In the laboratory, Ca3Al2(SiO4)1.74(H4O4)1.28 (hibschite, garnet, adiabatic, 298 K) shows a bulk modulus of 100 GPa.
According to lab measurements, Ar (solid, isothermal) has a bulk modulus of 1.3 GPa.
In the laboratory, AlN (P63mc, wurtzite) shows a bulk modulus of 202 GPa.
According to lab measurements, ZnAl2O4 (Fd-3m, gahnite, isothermal, third-order Birch-Murnaghan, K' = 4.9) has a bulk modulus of 204 GPa.
In the laboratory, NaCl (Fm-3m, rock-salt) shows a bulk modulus of 28.6 GPa.
According to lab measurements, Cs (300 K) has a bulk modulus of 1.7 GPa.
According to lab measurements, Mg3Al2(SiO4)3 (pyrope garnet, adiabatic) has a bulk modulus of 173 GPa.
According to lab measurements, MgAl2O4 (Fd-3m, spinel) has a bulk modulus of 196 GPa.
According to lab measurements, Ni2SiO4 (Fd-3m, γ, spinel, isothermal, fitted together with K' = 12.1) has a bulk modulus of 203 GPa.
In the laboratory, CsI shows a bulk modulus of 11.9 GPa.
In the laboratory, Mg1.7Fe0.22SiH0.16O4 (Fd-3m, ringwoodite, hydrous, about 1 wt% H2O; isothermal, 298 K) shows a bulk modulus of 169 GPa.
In the laboratory, Mg3Al2Si3O12 (pyrope, garnet, adiabatic, 298 K) shows a bulk modulus of 177 GPa.